Measured properties

Q: What resistivity has been measured for C (graphite, pyrolytic graphite/HOPG, in the basal plane)?
A: 20 μΩ cm.

Q: What resistivity has been measured for MoSi2 (film, silicide layer for device contacts)?
A: 100 μΩ cm.

Task: give the experimental result for Co0.35Fe0.65 (approximate composition, typical value).
Answer: resistivity 11 μΩ cm

Task: give the experimental result for Ni (electrical conductivity, high-purity, approximate, 300 K).
Answer: resistivity 6.85 μΩ cm